Laboratory data

Experiment gives Mo0.8954Ir0.1046 (300 K) a Vickers hardness of 711 kgf/mm².
Experiment gives Cd (polycrystal, annealed) a Vickers hardness of 22 kgf/mm².
Experiment gives Ni (film, electroplated coating without nanotubes) a Vickers hardness of 564 kgf/mm².
Experiments find that TiC (film, CVD coating about 8 µm thick on hardened tool steel) has a Vickers hardness of 4500 kgf/mm².
Experiment gives MoB2 (hexagonal, 0.1 kgf load) a Vickers hardness of 1380 kgf/mm².
Experiment gives V a Vickers hardness of 54 kgf/mm².
Experiments find that Cu has a Vickers hardness of 51 kgf/mm².
Experiments find that Cr7C3 has a Vickers hardness of 2100 kgf/mm².
Experiment gives Ag0.879Pt0.121 (polycrystal, annealed) a Vickers hardness of 55 kgf/mm².
Experiment gives Ca2Al2SiO7 (gehlenite) a Vickers hardness of 1200 kgf/mm².
Experiment gives Mg (polycrystal, hot-extruded, 245 gf load, grain size 25.7 um) a Vickers hardness of 54 kgf/mm².
Experiment gives SiC a Vickers hardness of 3340 kgf/mm².
Experiments find that Al2O3 (corundum, at 10 um indent diagonal) has a Vickers hardness of 2100 kgf/mm².
Experiments find that Si (substrate, load 0.05 N) has a Vickers hardness of 1500 kgf/mm².
Experiment gives W2C (Fe2N type) a Vickers hardness of 3000 kgf/mm².
Experiment gives Ru (polycrystal, forged) a Vickers hardness of 390 kgf/mm².
Experiments find that Pt0.442Rh0.558 (annealed) has a Vickers hardness of 100 kgf/mm².
Experiments find that MgAl2O4 (Fd-3m, ceramic, spinel, HV10, 10 kgf load, hot isostatically pressed transparent plate) has a Vickers hardness of 1280 kgf/mm².
Experiments find that Ni (Fm-3m, polycrystal, fcc, commercial purity, annealed) has a Vickers hardness of 64 kgf/mm².
Experiments find that Al2O3 (ceramic, grit, conventionally sintered 1500 C/15 min, density 3.89 g/cm3) has a Vickers hardness of 1880 kgf/mm².
Experiments find that Cu (polycrystal, commercial purity) has a Vickers hardness of 50 kgf/mm².
Experiments find that Pt0.9582Zr0.0418 (polycrystal, solution treated and water quenched) has a Vickers hardness of 223 kgf/mm².
Experiment gives BN (cubic) a Vickers hardness of 4000 kgf/mm².
Experiments find that TiN (film, reactively sputtered, -200 V substrate bias, 50 gf load, 298 K) has a Vickers hardness of 3110 kgf/mm².